Reported measurements

[lab-measured] Cu2OSeO3: Curie temperature = 58 K
[lab-measured] KV(Cr(CN)6)(H2O)2: Curie temperature = 376 K
[lab-measured] MnFe2O4 (Fd-3m, polycrystal, spinel, quenched from 1150 C, inversion 0.11-0.12): Curie temperature = 610 K
[lab-measured] CaGd2Mn2Ge3O12 (Ia-3d, garnet, approximate, ferrimagnetic ordering temperature): Curie temperature = 6 K
[lab-measured] Ce0.4Nd0.6Al2 (in a field of 19 kOe): Curie temperature = 39 K
[lab-measured] Mn3O4 (tetragonal spinel (c/a > 1)): Curie temperature = 43 K
[lab-measured] SrRuO3 (orthorhombic): Curie temperature = 165 K
[lab-measured] Co1.8Zn0.2TiO4 (Fd-3m, spinel, ferrimagnetic): Curie temperature = 45 K
[lab-measured] Co2MnAl (B2/L2_1): Curie temperature = 693 K
[lab-measured] BaZn2Fe16O27 (W-type hexaferrite): Curie temperature = 648 K
[lab-measured] Ni50Mn18.75Cu6.25Ga25 (first-order, coincides with martensitic transformation): Curie temperature = 308 K
[lab-measured] Y3Fe5O12 (garnet): Curie temperature = 559 K
[lab-measured] Nd0.5Sr0.5MnO3 (Pnma, orthorhombic perovskite, ferromagnetic only above 115 K, antiferromagnetic below): Curie temperature = 263 K
[lab-measured] Bi0.3Ca2.68Pb0.02Fe3.65V1.35O12: Curie temperature = 501 K
[lab-measured] Sm1.5Gd0.5Fe14Co3 (R-3m, powder, Th2Zn17 type): Curie temperature = 723 K
[lab-measured] ErRh4B4 (approximate, at re-entrant transition to normal state): Curie temperature = 0.9 K
[lab-measured] Fe5Sn3 (P63/mmc, B8_2): Curie temperature = 583 K
[lab-measured] GdFe10.8Ti1.2 (I4/mmm, ThMn12 type): Curie temperature = 600 K
[lab-measured] Y3Fe5O12 (film, garnet, single-crystal film): Curie temperature = 560 K
[lab-measured] Ce2.15Pd1.95In0.9 (P4/mbm, polycrystal, Mo2B2Fe type, close to a bicritical point with antiferromagnetic phase): Curie temperature = 4.1 K
[lab-measured] LaMn0.5Ni0.5O3: Curie temperature = 275 K
[lab-measured] Fe72Pt28 (atomically disordered): Curie temperature = 371 K
[lab-measured] Pb2FeReO6 (I4/m, tetragonal double perovskite): Curie temperature = 420 K
[lab-measured] PrFe7: Curie temperature = 283 K
[lab-measured] Nd0.5Ca0.1Sr0.4MnO3 (Imma, polycrystal, charge ordering below 124 K): Curie temperature = 235 K
[lab-measured] GdCo5 (crystalline compound): Curie temperature = 1008 K
[lab-measured] HoP (Fm-3m, NaCl type): Curie temperature = 6 K
[lab-measured] HoMo6S8 (onset of ferromagnetism at re-entrant return to normal state): Curie temperature = 0.6 K
[lab-measured] FeRh: Curie temperature = 670 K
[lab-measured] Sm0.55Sr0.45MnO3 (ferromagnetic clusters; grown and cooled in oxygen): Curie temperature = 134 K
[lab-measured] La0.7Sr0.1Ca0.2MnO3: Curie temperature = 294 K
[lab-measured] La0.7Ca0.25Sr0.05MnO3 (Pnma, polycrystal, orthorhombic perovskite, at 10 Oe): Curie temperature = 279 K